MoSi2 (film, interconnect layer) by measurement -> resistivity 90 μΩ cm
Pt (100 K) by measurement -> resistivity 2.83 μΩ cm
Gd (200 K) by measurement -> resistivity 95 μΩ cm
K (bcc, 298 K) by measurement -> resistivity 7.4 μΩ cm
Ag (bulk value) by measurement -> resistivity 1.52 μΩ cm
Al (commercially pure, 293 K) by measurement -> resistivity 2.828 μΩ cm
Cu (fcc, 80 K) by measurement -> resistivity 0.215 μΩ cm
In (273 K) by measurement -> resistivity 8 μΩ cm
Cd (drawn, 373 K) by measurement -> resistivity 9.82 μΩ cm
Fe (conductivity, phonon-limited (ideal) part, 300 K) by measurement -> resistivity 9.8 μΩ cm
Cu (electrical conductor grade, 293 K) by measurement -> resistivity 1.7241 μΩ cm
Au0.265Pd0.735 (100 K) by measurement -> resistivity 19.4 μΩ cm